Measured properties

In the laboratory, FeP2 (thermal gap, resistivity vs temperature, 400 to 550 K) shows a band gap of 0.37 eV.